Measured properties

By experiment, one obtains for GaAs (300 K) a zone-centre LO phonon of 35.5 meV.
Measurements on ZnS yield a zone-centre LO phonon of 44 meV.
By experiment, one obtains for PbTe (Fm-3m, cubic) a zone-centre LO phonon of 13.6 meV.
By experiment, one obtains for AlAs (F-43m, film, zincblende, polycrystalline film, 300 K) a zone-centre LO phonon of 49.8 meV.
By experiment, one obtains for Cd0.55Mn0.45Te (CdTe-like LO1 mode of mixed crystal, 300 K) a zone-centre LO phonon of 19.2 meV.
By experiment, one obtains for ZnO (P63mc, wurtzite, spacing of exciton phonon replicas) a zone-centre LO phonon of 72 meV.
By experiment, one obtains for AlSb a zone-centre LO phonon of 41.1 meV.
By experiment, one obtains for InAs (300 K) a zone-centre LO phonon of 30 meV.
By experiment, one obtains for GaN (film, approximate, from replica spacing) a zone-centre LO phonon of 92 meV.
By experiment, one obtains for GaSb (4 K) a zone-centre LO phonon of 29.8 meV.
By experiment, one obtains for Ga0.78In0.22As (film, GaAs-like mode, 300 K) a zone-centre LO phonon of 35.6 meV.
By experiment, one obtains for ZnTe (F-43m, zincblende, 4 K) a zone-centre LO phonon of 25.5 meV.
By experiment, one obtains for ZnSe a zone-centre LO phonon of 31.5 meV.
By experiment, one obtains for InN (P63mc, wurtzite, 298 K) a zone-centre LO phonon of 73 meV.
By experiment, one obtains for Ga0.52In0.48As (GaAs-like mode) a zone-centre LO phonon of 33.8 meV.
Measurements on AlAs (F-43m, zincblende) yield a zone-centre LO phonon of 50.1 meV.
Measurements on PbTe (Fm-3m, rock-salt, 4 K) yield a zone-centre LO phonon of 14.1 meV.
Measurements on Ga0.47In0.53As (InAs-like mode of two-mode alloy) yield a zone-centre LO phonon of 29 meV.
Measurements on SnTe (rock salt, 4 K) yield a zone-centre LO phonon of 17.2 meV.
Measurements on Si (2.3e+20 carriers per cm³, degenerate p-type, B-doped, 1.5 K) yield a zone-centre LO phonon of 64.2 meV.